Reported measurements

Experiments find that Al (polycrystal, average high-angle boundaries, 723 K) has a grain-boundary energy of 0.324 J/m².
Experiments find that Al (typical value, 723 K) has a grain-boundary energy of 0.324 J/m².
Experiments find that Cu (coherent twin boundary, approximate) has a grain-boundary energy of 0.02 J/m².
Experiments find that Fe (Fm-3m, γ, random high-angle boundary, 1623 K) has a grain-boundary energy of 0.756 J/m².
Experiments find that Au (coherent twin boundary) has a grain-boundary energy of 0.015 J/m².
Experiments find that Al ((111) face, (111) twin boundary, extrapolated to 0 K) has a grain-boundary energy of 0.075 J/m².
Experiment gives W (typical value, 2273 K) a grain-boundary energy of 1.08 J/m².
Experiment gives Pb (high-angle boundary) a grain-boundary energy of 0.2 J/m².
Experiments find that Nb (polycrystal, average high-angle boundaries, 2523 K) has a grain-boundary energy of 0.756 J/m².
Experiments find that Ag (high-angle maximum versus misorientation, from measured ratio to surface energy, 1173 K) has a grain-boundary energy of 0.46 J/m².
Experiments find that Ni (high-angle boundary, from groove-angle ratio and measured surface energy, 1623 K) has a grain-boundary energy of 0.69 J/m².